Values from experiment

## CaCO3 (R-3c, calcite, given as specific gravity)
Experimental results
density: 2.71 g/cm³

## Os (hcp, 0 K)
Experimental results
density: 22.66 g/cm³

## HfSi2 (Cmcm, C49)
Experimental results
density: 8.05 g/cm³

## MgI2(H2O)6 (calculated X-ray density)
Experimental results
density: 2.353 g/cm³

## CuFe0.53Ge0.47S2 (tetragonal, experimental density)
Experimental results
density: 4.25 g/cm³

## Al2SiO5 (sillimanite, natural crystals from Kenya, specific gravity)
Experimental results
density: 3.27 g/cm³

## KCl
Experimental results
density: 1.94 g/cm³

## Gd3Ga5O12 (Ia-3d, garnet)
Experimental results
density: 7.088 g/cm³

## NaF (villiaumite, mineral specific gravity)
Experimental results
density: 2.8 g/cm³

## PbO2 (P42/mnm, plattnerite, from X-ray cell)
Experimental results
density: 9.563 g/cm³

## Pu (monoclinic)
Experimental results
density: 19.7 g/cm³

## SrSO4 (celestine, 299 K)
Experimental results
density: 3.971 g/cm³

## Zn2(AsO4)(OH) (P-1, paradamite, measured specific gravity)
Experimental results
density: 4.55 g/cm³

## NH4IO4 (tetragonal, 291 K)
Experimental results
density: 3.056 g/cm³

## NaAl2(OH)2AlSi3O10 (paragonite)
Experimental results
density: 2.893 g/cm³

## LaCrS3 (triclinic)
Experimental results
density: 4.24 g/cm³

## Ge4Sb2Te7 (cubic, quenched metastable high-temperature phase)
Experimental results
density: 6.307 g/cm³

## Zr(BH4)4 (P-43m)
Experimental results
density: 1.13 g/cm³

## Am (β, cubic)
Experimental results
density: 13.65 g/cm³

## CaCe2(CO3)3F2 (parisite, synthetic compound)
Experimental results
density: 4.29 g/cm³

## MgFe2O4 (spinel)
Experimental results
density: 4.53 g/cm³

## Al2(SiO4)O (α)
Experimental results
density: 3.61 g/cm³

## Li2PrP2 (hexagonal, X-ray density)
Experimental results
density: 3.45 g/cm³

## Be3Al2Si6O18 (beryl, natural gem, from specific gravity)
Experimental results
density: 2.7 g/cm³